CuSbS2 (film, after surface cleaning) | measured | ionisation energy 5 eV
SiC (approximate value) | measured | ionisation energy 6.5 eV
ZnO (photothreshold) | measured | ionisation energy 7.8 eV
C60 (film, fullerene C60, HOMO edge, 100 Å film on ITO) | measured | ionisation energy 6.5 eV
ZnSe | measured | ionisation energy 6.8 eV
Si | measured | ionisation energy 5.3 eV
AgCl | measured | ionisation energy 7.5 eV
TiO2 (film, undoped, plasma-enhanced ALD) | measured | ionisation energy 7.1 eV
Ge (cleaved surface after annealing at 450 K, p-type sample) | measured | ionisation energy 4.7 eV
GaP | measured | ionisation energy 5.9 eV
CdTe (F-43m, film, (111) face, zincblende, textured film on MoTe2, Te-terminated polar face) | measured | ionisation energy 5.7 eV
CdSe ((110) face, 1x1 surface) | measured | ionisation energy 6.6 eV
CdS ((110) face, 1x1 surface) | measured | ionisation energy 6.7 eV
GaAs (clean surface prepared in UHV, approximate) | measured | ionisation energy 5.4 eV
CdS (P63mc, film, (0001) face, wurtzite, textured film on MoTe2, S-terminated polar face) | measured | ionisation energy 6.9 eV